Measured properties

Experiment gives Pr2LiGe6 (Pr2LiGe6 type) a unit cell of a = 4.127 Å, b = 21.052 Å, c = 4.346 Å.

Experiment gives Ba2CdSe3 (orthorhombic) a unit cell of a = 9.225 Å, b = 4.482 Å, c = 17.871 Å.